Experimental results

composition, source, grain-boundary energy [J/m²]
"Fe0.9991P0.0009 (polycrystal, δ, average high-angle boundary, free energy, 1723 K)", lab-measured, 0.2
"Al (general grain boundary, 723 K)", lab-measured, 0.32
Al (coherent twin boundary), lab-measured, 0.075
"Au (fcc, coherent twin boundary)", lab-measured, 0.015
"Au (general grain boundary, not twin)", lab-measured, 0.36
"Cu (coherent twin boundary, approximate)", lab-measured, 0.02
"Ni0.78Cr0.22 (polycrystal, average high-angle boundaries, 1333 K)", lab-measured, 0.76
"Ni (polycrystal, average high-angle boundary, free energy, 1333 K)", lab-measured, 0.87